In the laboratory, SmS (cubic, 298 K) shows a formation enthalpy of -431 kJ/mol.

According to lab measurements, KO3 (tetragonal) has a formation enthalpy of -261 kJ/mol.

According to lab measurements, FeO has a formation enthalpy of -273.3 kJ/mol.

In the laboratory, Al4Cr (ε) shows a formation enthalpy of -85.9 kJ/mol.

In the laboratory, CoO (298 K) shows a formation enthalpy of -240.6 kJ/mol.

According to lab measurements, Co(NH3)6Cl2 has a formation enthalpy of -1005 kJ/mol.

According to lab measurements, SrH2 has a formation enthalpy of -176.6 kJ/mol.

According to lab measurements, CaSO4(H2O)2 (C2/c, gypsum, 298 K) has a formation enthalpy of -2022.6 kJ/mol.

According to lab measurements, La2S3 (298 K) has a formation enthalpy of -1221.7 kJ/mol.

In the laboratory, CrSi2 (298 K) shows a formation enthalpy of -77.3 kJ/mol.

In the laboratory, K2SiO3 (orthorhombic, 298 K) shows a formation enthalpy of -1589.9 kJ/mol.

According to lab measurements, PbO (α) has a formation enthalpy of -219 kJ/mol.